## ZnCO3 (smithsonite, 298 K)
Measured results
density: 4.362 g/cm³

## B2O3 (amorphous, glass)
Measured results
density: 1.85 g/cm³

## UO2Cl2(H2O)3 (Pnma)
Measured results
density: 3.5 g/cm³

## MgSO4(H2O)7 (293 K)
Measured results
density: 1.687 g/cm³